Measured properties

compound	electron mass (experimental) [m_e]
PbS (n-type, band edge, L-point ellipsoid, transverse, 1.2 to 4.2 K)	0.08
AlSb (F-43m, zincblende)	0.92